Laboratory data

Measurements on NaCl (cubic, 298 K) yield an elastic constant C11 of 49.47 GPa.
By experiment, one obtains for Sn (Fd-3m, gray tin, 300 K) an elastic constant C11 of 69 GPa.
Measurements on Pb yield an elastic constant C11 of 50.3 GPa.
By experiment, one obtains for Si (298 K) an elastic constant C11 of 167.4 GPa.